Reported measurements

composition	saturation moment per atom (lab-measured) [μB]
Co (ground state)	1.71
Co (bulk metal, approximate)	1.7
Co2MnSn (Fm-3m, L2_1)	1.27
GdNi2 (crystalline compound, 4.2 K)	2.37
ZrFe2 (Fd-3m, C15)	1.07
Tb0.6Dy0.4Al2 (4.2 K)	2.93
Pr2Fe14B (powder, extrapolated to 1/H = 0, 295 K)	1.82
CePdSb	0.4